- TmMnO3 (P63cm, hexagonal, LuMnO3 type, cooled from 1100 °C, 298 K): unit cell (measured) a = 6.062 Å, c = 11.4 Å
- TiC (Fm-3m, film, fcc (kfz), CVD coating on steel): unit cell (measured) a = 4.326 Å
- MgCl2(H2O)6 (MgCl2·6H2O type, monoclinic): unit cell (measured) a = 9.861 Å, b = 7.107 Å, c = 6.074 Å
- MnNiGe (P63/mmc, NiAs type): unit cell (measured) a = 4.06 Å